Laboratory data

compound	Poisson's ratio (experimental)
(ZrO2)0.835(Y2O3)0.165 (Fm-3m, fluorite, Hill average from single-crystal constants, 298 K)	0.304
Sm3Ga5O12 (Ia-3d, garnet, Hill average of single-crystal elastic constants, 293 K)	0.285